Measured properties

formula, source, saturation moment per atom [μB]
Mn0.6Zn0.4Fe2O4 (spinel), experimental, 0.886
"CsFeF3 (6H hexagonal perovskite, 4.2 K)", experimental, 0.262
Co2FeGe (at 4.2 or 5 K), experimental, 1.39
"Co2VGa (Fm-3m, L2_1)", experimental, 0.487
NdCo4B (P6/mmm), experimental, 0.98
MnP (saturation moment per Mn atom), experimental, 0.65
TiBe1.8Cu0.2 (from spontaneous magnetization), experimental, 0.0733
"Co (P63/mmc, hcp)", experimental, 1.72
"NiFe2O4 (Fd-3m, spinel, 0 K)", experimental, 0.3
Fe (0 K), experimental, 2.221
Fe2VO4 (spinel), experimental, 0.103
"Co2CrAl (film, B2-type disordered sputtered film, reduced by disorder)", experimental, 0.25
NiFe1.5Al0.5O4 (slowly cooled from 1400 C), experimental, 0.071
"Co (P63/mmc, hcp, 0 K)", experimental, 1.66
"Y3Fe4.70Si0.30O12 (Ia-3d, garnet, extrapolated to infinite field and 0 K, 0 K)", experimental, 0.181
Dy0.2Ho0.8Al2 (4.2 K), experimental, 3.07
"Mn4N0.7181 (ε, nitrogen-deficient)", experimental, 0.0214
"Ni (saturation at absolute zero, 0 K)", experimental, 0.6
"HoFeO3 (powder, orthorhombic distorted perovskite, net moment from canted Ho moments, along [100], 1.25 K)", experimental, 0.68
"Tb1.156Fe4B4 (magnetisation in 1.8 T, 4.2 K)", experimental, 0.382
Fe2C (χ), experimental, 1.17
Fe0.252Pd0.748 (0 K), experimental, 0.97
"Er3Fe5O12 (garnet, 0 K)", experimental, 0.467
Mn3O4, experimental, 0.223
"Pr0.65Sr0.25Ca0.1MnO3 (Pnma, polycrystal, orthorhombic perovskite, in fields up to 4 T, 4 K)", experimental, 0.788
"CoFe2O4 (film, spinel, 180 nm continuous film, in the basal plane, 300 K)", experimental, 0.261
"Y2Co14BH2.3 (at 2 T, 4.2 K)", experimental, 1.02
CoS2, experimental, 0.28
"Mg1.3Fe1.4V0.3O4 (Fd-3m, spinel, slowly cooled)", experimental, 0.124
Co, experimental, 1.6
NiFeCrO4 (spinel), experimental, 0.086
Mg0.3Zn0.7Fe2O4, experimental, 0.414